Laboratory data

As measured, Pb(Fe0.5Nb0.5)O3 (ceramic) is found to have a piezoelectric coefficient d33 of 250 pC/N. As measured, K0.5Na0.5NbO3 (ceramic, perovskite, textured, F001 93%) is found to have a piezoelectric coefficient d33 of 133 pC/N. (K0.44Na0.52Li0.04)(Nb0.84Ta0.10Sb0.06)O3 (ceramic, perovskite) was studied experimentally, and its piezoelectric coefficient d33 equals 299 pC/N. As measured, ZnO (film, effective thin-film coefficient d33,f) is found to have a piezoelectric coefficient d33 of 5.9 pC/N.